According to lab measurements, Cu (fcc, for Cu) has an activation energy of diffusion of 2.09 eV. According to lab measurements, Ti (P63/mmc, hcp, for C) has an activation energy of diffusion of 1.8863 eV.